Laboratory data

According to lab measurements, MnMgSi2O6 (P21/c, at 589 nm, kanoite, natural, Mn1.02Mg0.88Fe0.10, middle principal value) has a refractive index of 1.717.
In the laboratory, NaNO2 (at 6000 nm, greatest principal value) shows a refractive index of 1.4626.
According to lab measurements, Al2Si4O10(OH)2 (at 589 nm, pyrophyllite, triclinic, least principal value) has a refractive index of 1.554.
In the laboratory, ZnGeP2 (I-42d, at 10000 nm, along c) shows a refractive index of 3.1183.
In the laboratory, MnF2 (at 435 nm, in the basal plane, 300 K) shows a refractive index of 1.4794.
In the laboratory, FeSiO3 (Pbca, at 589 nm, ferrosilite, middle principal value) shows a refractive index of 1.765.
In the laboratory, LiClO4(H2O)3 (at 532 nm, hexagonal, along c) shows a refractive index of 1.44.
In the laboratory, CdSe (at 1400 nm, along c) shows a refractive index of 2.5133.
According to lab measurements, Gd3Ga5O12 (at 1150 nm) has a refractive index of 1.94.
According to lab measurements, TiO2 (Pbca, brookite, red light, middle principal value) has a refractive index of 2.542.
In the laboratory, NaCl (at 627 nm, 291 K) shows a refractive index of 1.5421.
According to lab measurements, TlBr0.42I0.58 (at 630 nm, KRS-5) has a refractive index of 2.6.
According to lab measurements, (NH4)2Cu(SO4)2(H2O)6 (monoclinic, green light, middle principal value) has a refractive index of 1.5.
According to lab measurements, Fe (at 729 nm) has a refractive index of 2.98.
According to lab measurements, Pb3(CO3)2(OH)2 (at 589 nm, hydrocerussite, artificial crystals, in the basal plane) has a refractive index of 2.09.
In the laboratory, MgSO4(H2O)5 (P-1, at 589 nm, pentahydrite, least principal value) shows a refractive index of 1.482.